NaAl11O17 (β-Al2O3, for Na, in the basal plane, 473 to 673 K) by measurement -> diffusion prefactor D0 0.00024 cm²/s
BaF2 (for F, 623 to 1213 K) by measurement -> diffusion prefactor D0 3.1 cm²/s
GaAs (intrinsic carrier density, As-rich (1 atm), from outdiffusion profiles, for Si) by measurement -> diffusion prefactor D0 66700 cm²/s
Ti (polycrystal, β, 98.94% pure, for W, 1173 to 1523 K) by measurement -> diffusion prefactor D0 0.0036 cm²/s
CdTe (undoped, for Cd) by measurement -> diffusion prefactor D0 1.25 cm²/s
Al0.98Ag0.02 (chemical interdiffusion coefficient, for Ag, 773 to 868 K) by measurement -> diffusion prefactor D0 0.55 cm²/s
Al0.517Li0.483 (polycrystal, for Li, 300 to 368 K) by measurement -> diffusion prefactor D0 2.54e-05 cm²/s
GaSb (component labelled I, for Fe, 773 to 923 K) by measurement -> diffusion prefactor D0 0.05 cm²/s
SiO2 (amorphous, vitreous silica, Infrasil fused quartz, for Na, 523 to 846 K) by measurement -> diffusion prefactor D0 0.398 cm²/s
Si (neutral-vacancy component of diffusivity, for P) by measurement -> diffusion prefactor D0 3.85 cm²/s
Fe (with 0.032% Sn, for Fe, 1323 to 1623 K) by measurement -> diffusion prefactor D0 0.156 cm²/s
Ni0.514Co0.486 (for Co, 974 to 1092 K) by measurement -> diffusion prefactor D0 0.096 cm²/s
ZnFe2O4 (spinel, for Zn) by measurement -> diffusion prefactor D0 880 cm²/s
Au (for Fe, 973 to 1323 K) by measurement -> diffusion prefactor D0 0.19 cm²/s
Ag2Se (α, for Ag, 421 to 673 K) by measurement -> diffusion prefactor D0 0.00016 cm²/s
Al0.833Zn0.167 (for Zn, 633 to 798 K) by measurement -> diffusion prefactor D0 0.1 cm²/s
Mg1.86Fe0.14SiO4 (olivine, Fe-Mg interdiffusion, for Fe, along c, 1473 to 1673 K) by measurement -> diffusion prefactor D0 0.02 cm²/s
PbS (for Pb, 773 to 1073 K) by measurement -> diffusion prefactor D0 8.6e-05 cm²/s
Si (for He, 1233 to 1473 K) by measurement -> diffusion prefactor D0 0.11 cm²/s
Cu0.417Zn0.583 (γ brass, chemical interdiffusion, for Zn, 648 to 923 K) by measurement -> diffusion prefactor D0 0.0245 cm²/s
Ti (α, chemical diffusion, solid solution range, for Mo, 873 to 1073 K) by measurement -> diffusion prefactor D0 3.5e-08 cm²/s
Si (Fd-3m, diamond, for Si, 1318 to 1663 K) by measurement -> diffusion prefactor D0 1460 cm²/s
Ti (polycrystal, β, low-energy term of two-exponential fit, for Mo, 1173 to 1923 K) by measurement -> diffusion prefactor D0 0.0007 cm²/s
Pd (for H) by measurement -> diffusion prefactor D0 0.0025 cm²/s